Reported measurements

compound, source, scratch (sclerometry) hardness [GPa]
"Li0.12Na0.88TaO3 (Pnma, ceramic, orthorhombic Pbnm, conventional ceramic, 25-30 mN load)", experimental, 5.3